Reported measurements

| compound | density [g/cm³], measured |
|---|---|
| HoN (cubic, theoretical (fully dense) density) | 10.26 |
| (NH4)2PbCl6 (cubic, 298 K) | 2.925 |
| CaAl2Si2O7(OH)2(H2O) (lawsonite, 298 K) | 3.101 |
| Cu0.726Zn0.274 | 8.55 |
| Be (hex) | 1.85 |
| Cs2Mn(SO4)2(H2O)6 (P21/c, Tutton salt, 293 K) | 2.7375 |
| Th (arc-melted iodide metal, 293 K) | 11.66 |
| CsTmSiS4 (X-ray density, orthorhombic) | 4.12 |